compound & method & linear thermal expansion coefficient [10⁻⁶/K] \\
\hline
Nd (α, dhcp, 297 K) & experiment & 9.6 \\